Laboratory data

Mg(H2O)6TiF6 (J6_1 type) | measured | unit cell a = 9.79 Å, c = 9.87 Å
BaSnO3 (Pm-3m, cubic perovskite) | measured | unit cell a = 4.115 Å